Task: give the experimental result for CsMnBr3(H2O)2 (orthorhombic).
Answer: Néel temperature 5.8 K

Q: What Néel temperature has been measured for Ag2NiFeF7?
A: 103 K.

Q: What Néel temperature has been measured for GdFeO3 (orthorhombic distorted perovskite, canted antiferromagnet, printed as Curie temperature)?
A: 661 K.

Q: What Néel temperature has been measured for NiS?
A: 208 K.

Task: give the experimental result for Ce3Pd20Si6 (Fm-3m, polycrystal, Cr23C6 type, transition presumed antiferromagnetic, sample dependent).
Answer: Néel temperature 0.31 K

Q: What Néel temperature has been measured for Bi2Fe4O9?
A: 256 K.

Task: give the experimental result for Sb0.92V1.08O4 (P42/mnm, powder, rutile, approximate).
Answer: Néel temperature 50 K

Q: What Néel temperature has been measured for YBa2Cu2.8Co0.2O6.75 (powder, second, lower transition: Cu1 chain-site ordering, approximate)?
A: 40 K.

Task: give the experimental result for NaMnCl3 (R-3, trigonal).
Answer: Néel temperature 6.5 K

Q: What Néel temperature has been measured for K2NiF4?
A: 97 K.

Q: What Néel temperature has been measured for UPt3 (weak antiferromagnetism)?
A: 5 K.

Q: What Néel temperature has been measured for CeRuSiH (polycrystal, tetragonal, upper of two magnetic transitions, zero field)?
A: 7.5 K.

Q: What Néel temperature has been measured for TbCu2In (Fm-3m, L2_1 (Heusler))?
A: 6 K.

Q: What Néel temperature has been measured for NH4FePO4(H2O) (Pmn21)?
A: 26 K.

Task: give the experimental result for Ce3Pd20Si6 (Fm-3m, Cr23C6 type, lower of two transitions, sample dependent).
Answer: Néel temperature 0.31 K

Task: give the experimental result for Pb3Fe2WO9 (cubic perovskite-related).
Answer: Néel temperature 363 K

Task: give the experimental result for HoMnO3 (hexagonal, approximate, Mn3+ ordering).
Answer: Néel temperature 76 K

Task: give the experimental result for CeCu2Si2 (I4/mmm, ThCr2Si2 type, spin-density wave).
Answer: Néel temperature 0.8 K

Q: What Néel temperature has been measured for KMnF3 (canted, weak ferromagnet)?
A: 88 K.

Q: What Néel temperature has been measured for TbBi?
A: 18 K.

Task: give the experimental result for Ho (helix to paramagnet).
Answer: Néel temperature 132 K

Task: give the experimental result for Fe2O3 (α, rhombohedral, corundum-related).
Answer: Néel temperature 948 K

Q: What Néel temperature has been measured for Zn0.5Ni0.5Cr2O4?
A: 16 K.

Q: What Néel temperature has been measured for CoSO4?
A: 12 K.